Experimental results

[measured] KBa2SnS4Br (orthorhombic, calculated from X-ray cell): density = 3.9 g/cm³
[measured] Al2SiO5 (P-1, kyanite, X-ray density): density = 3.7 g/cm³
[measured] TiO2 (P42/mnm, rutile, 298 K): density = 4.3 g/cm³
[measured] Al (298 K): density = 2.7 g/cm³
[measured] N2 (cubic): density = 1 g/cm³
[measured] Sb (from specific gravity): density = 6.7 g/cm³
[measured] Li (from specific gravity, 293 K): density = 0.53 g/cm³
[measured] Cu3AsS4 (Pmn21, enargite, specific gravity of mineral): density = 4.5 g/cm³
[measured] Ni0.919Ti0.081 (polycrystal, 293 K): density = 8.6 g/cm³
[measured] La (P63/mmc, double hcp, 293 K): density = 6.2 g/cm³
[measured] BiF5 (tetragonal, 298 K): density = 5.5 g/cm³
[measured] Ru (specific gravity relative to water, 293 K): density = 12 g/cm³